| Crystal | Band-gap energy (eV) |
|---|---|
| Cu₃AsSe₄ (I-42m) | 0.88 |
| AgAsSe₂ | 0.9 |